Values from experiment

Experiments find that Bi0.98Sr0.02Fe0.98Mn0.02O3 (film, distorted rhombohedral perovskite, at 100 kHz, annealed at 550 C, leaky film) has a static permittivity of 272.

Experiments find that CoO (at 100 Hz to 10 GHz, 298 K) has a static permittivity of 13.